Values from experiment

As measured, Zn0.81Ga0.19O0.81N0.19 (powder, solid solution) is found to have an optical gap of 2.4 eV.
SnS (film, orthorhombic, direct, chemical bath deposited at 70 °C) was studied experimentally, and its optical gap equals 1.3 eV.